composition, source, diffusion prefactor D0 [cm²/s]
"KAlSi3O8 (orthoclase, for Rb, 773 to 1073 K)", lab-measured, 38
"Ag0.513Mg0.487 (for Ag, 773 to 973 K)", lab-measured, 0.39
"Sn (for Zn, in the basal plane, 408 to 496 K)", lab-measured, 8.4
"KCl (Fm-3m, NaCl type, for Cl, 833 to 1023 K)", lab-measured, 61
"CuFeS2 (chalcopyrite, natural mineral, Messina, for Cu)", lab-measured, 9.4e-07
"Fe0.9044Ni0.0956 (polycrystal, for Ni, 1193 to 1513 K)", lab-measured, 0.019
"Cu0.82Sn0.18 (polycrystal, γ, for Cu, 873 to 998 K)", lab-measured, 0.014
"Si (for Sb, 1300 to 1600 K)", lab-measured, 9.2